compound	formation enthalpy (experimental) [kJ/mol]
AlAu (β)	-77.4
SnO (romarchite)	-285.8
HgSe (α, third-law value, 298.15 K)	-55
NiS (millerite, 298 K)	-87.9
LiI (298 K)	-271.1
K2TiO3	-1610
CaFe(SiO3)2 (hedenbergite, 298.15 K)	-2838.8
LiI (298.15 K)	-270.08
NiS (R3m, millerite, 298.15 K)	-84.89
SrAl2O4 (298 K)	-2340.5
BeSeO4(H2O)2 (298.15 K)	-1501.9
FeS2 (pyrite, 298 K)	-177.8
SnCl2(H2O)2 (298 K)	-945.2
AgNO3 (298 K)	-120.7
Na4V2O7 (298 K)	-2917
Hg(NO3)2(H2O)0.5	-389.1
Ag3TlS2 (298 K)	-128.4
Fe3O4 (cubic)	-1118
TaC (Fm-3m, B1, 298 K)	-144.1
KH2PO4 (tetragonal, 298 K)	-1568
Ti2O3 (trigonal, 298 K)	-1521
GaAs (298 K)	-81.2
CuSO4(H2O)5 (triclinic)	-2280
Li2CO3 (298 K)	-1219
RbBr (cubic, 298 K)	-394
TaC0.734 (298 K)	-114.4
Ce2O3 (La2O3 type, 298 K)	-1820
BaCeO3 (powder, perovskite, 298 K)	-1688.6
Nd2S3	-1100
CaAl2SiO6 (Ca-Al pyroxene, 298 K)	-3298.2
TiB2 (298 K)	-328
Na2SO3	-1101.8